[experimental] C (pyrolytic carbon, pyrolytic carbon, high-temperature CVD, in the basal plane): thermal conductivity = 375 W/(m K)
[experimental] Mo (fibre): thermal conductivity = 145 W/(m K)